Task: give the experimental result for La2Zr2O7 (Fd-3m, pyrochlore, theoretical density from XRD lattice parameter).
Answer: density 6 g/cm³

Q: What density has been measured for Gd3Sc2Ga3O12 (Ia-3d, garnet, Cr and Nd co-doped laser crystal)?
A: 6.4 g/cm³.

Q: What density has been measured for Be3Al2Si6O18 (P6/mcc, beryl, natural mineral)?
A: 2.7 g/cm³.

Task: give the experimental result for W (approximate, specific gravity relative to water at 39 F).
Answer: density 19 g/cm³

Task: give the experimental result for Al3Ti (I4/mmm, D0_22).
Answer: density 3.4 g/cm³

Task: give the experimental result for NdPb2BiS5 (experimental density).
Answer: density 6.7 g/cm³

Q: What density has been measured for Mg0.61Fe0.39Al2(PO4)2(OH)2 (lazulite, natural mineral, Mg:Fe from its analysis)?
A: 3.2 g/cm³.

Q: What density has been measured for YbSi2?
A: 7.5 g/cm³.

Task: give the experimental result for NaHg2 (modified AlB2 type, X-ray density from lattice parameters).
Answer: density 10 g/cm³

Q: What density has been measured for Ti0.7163Cr0.2837 (β (bcc))?
A: 5 g/cm³.

Q: What density has been measured for NaCl?
A: 2.2 g/cm³.

Task: give the experimental result for SrFe12O19 (P63/mmc, magnetoplumbite (M-type), theoretical density from cell dimensions, 298 K).
Answer: density 5.1 g/cm³

Q: What density has been measured for H3PO4(MoO3)12(H2O)30 (hydrate, relative density)?
A: 2.5 g/cm³.

Q: What density has been measured for BaMn0.5U0.5O3 (perovskite, from unit-cell volume)?
A: 7.1 g/cm³.

Task: give the experimental result for Ag0.926Cr0.926Sn1.074S4 (cubic, directly measured, below X-ray density).
Answer: density 4.5 g/cm³

Q: What density has been measured for Ag2Cr2O7 (triclinic)?
A: 4.8 g/cm³.

Task: give the experimental result for MnO2 (polianite (tetragonal)).
Answer: density 5 g/cm³

Q: What density has been measured for CoSi?
A: 6.6 g/cm³.

Task: give the experimental result for SiC (α, 267-layer).
Answer: density 3.2 g/cm³

Q: What density has been measured for SrVO(SiO3)2 (Ama2, haradaite, natural, type material contains 4.9% BaO)?
A: 3.8 g/cm³.

Task: give the experimental result for CdPr2Se4 (I-43d, Th3P4 type, calculated from lattice parameter).
Answer: density 6.7 g/cm³

Q: What density has been measured for BaRh2Ge4S6 (orthorhombic, calculated from X-ray cell)?
A: 5.4 g/cm³.

Q: What density has been measured for CsZnBP2O8 (triclinic, calculated from X-ray cell)?
A: 3.5 g/cm³.

Task: give the experimental result for Na2CO3(H2O)10 (monoclinic, 288 K).
Answer: density 1.4 g/cm³